| formula | bulk modulus [GPa], experimental |
|---|---|
| Be (1000 K) | 118 |
| Pb0.884Cd0.116Te (equation-of-state fit to V(p), K' fixed at 4) | 34 |
| KBr | 15 |
| AlN | 220 |
| ZrB2 (P6/mmm, hexagonal, from single-crystal elastic constants) | 240 |
| SiC (F-43m, β) | 220 |
| RbI (120 K) | 12 |
| CaFeSi2O6 (powder, hedenbergite, K' assumed 4) | 119 |